composition, source, refractive index
"Y3Al5O12 (Ia-3d, garnet, doped with 1 at.% Nd)", measured, 1.82
"H2O (at 589 nm, ice, along c, 273 K)", measured, 1.311
"SiO2 (at 589 nm, high quartz, along c)", measured, 1.54
"YAlO3 (at 1000 nm, orthorhombic, middle principal value, 293 K)", measured, 1.9251
"Ni (film, about 630 nm implied by the tabulated k and absorptivity)", measured, 1.8
"Ca4O3Br2(H2O)15 (at 589 nm, middle principal value)", measured, 1.555
"Ca2Si2O6(H2O)3 (at 589 nm, crestmoreite, greatest principal value)", measured, 1.607
"ThSiO4 (tetragonal, single value listed)", measured, 1.8
"KNbO3 (at 632.8 nm, orthorhombic mm2, least principal value)", measured, 2.167
"Fe3(PO4)2(H2O)8 (at 589 nm, vivianite, mean index)", measured, 1.59
"S (at 589 nm, orthorhombic (rhombic), middle principal value)", measured, 2.0383
"In0.44Sn0.03O0.53 (amorphous, film, at 500 nm, indium tin oxide, 200 nm thick, grown at room temperature in 10 mtorr oxygen)", measured, 2
"KF (Fm-3m, at 589 nm, NaCl type, 291 K)", measured, 1.361
"Ag (film, at 397 nm)", measured, 0.05
"Ca2(SO4)2(H2O) (at 589 nm, bassanite, middle principal value)", measured, 1.55
"NH4H2PO4 (at 200 nm, relative to vacuum, along c, 298 K)", measured, 1.5876
"(NH4)2Mn(BeF4)2(H2O)6 (at 589 nm, least principal value)", measured, 1.382
"SnO2 (at 589 nm, cassiterite, in the basal plane)", measured, 1.997
"Na2Mg(SO4)2(H2O)5 (P21/c, at 589 nm, konyaite, greatest principal value)", measured, 1.474
LiBaF3 (at 589 nm), measured, 1.5
"Mg1.75Fe5.25Si8O22F2 (at 589 nm, cummingtonite, monoclinic, greatest principal value)", measured, 1.671
"ZrO2 (film, deposited at 0.0065 Pa on 30 C substrate, low packing density)", measured, 1.84
"K2FeCl5(H2O) (at 589 nm, middle principal value)", measured, 1.75
"LiAlSi2O6 (C2/m, at 589 nm, spodumene, middle principal value)", measured, 1.66